Researchers measured TiBr4 (β) and found that its melting point is 38.25 °C.

When TaN (hexagonal) is measured, the melting point is 3087 °C.

Researchers measured POF3 (at 778 Torr) and found that its melting point is -39.3 °C.

Researchers measured KIBr2 (monoclinic) and found that its melting point is 60 °C.

Researchers measured (HF)4(H2O) (solid, freezing point of hydrate) and found that its melting point is -100.3 °C.

Researchers measured KSnPS4 (congruent) and found that its melting point is 530 °C.

Researchers measured Bi (metallic) and found that its melting point is 271 °C.

When Al2(WO4)3 (Pbcn, orthorhombic) is measured, the melting point is 1254 °C.